NH4Br (solid, 300 K) by measurement -> linear thermal expansion coefficient 59.3 10⁻⁶/K
AlSb (100 K) by measurement -> linear thermal expansion coefficient 0.49 10⁻⁶/K
Si (wafer substrate, approximate) by measurement -> linear thermal expansion coefficient 2.6 10⁻⁶/K
Al2O3 (R-3c, α, 1000 K) by measurement -> linear thermal expansion coefficient 9.09 10⁻⁶/K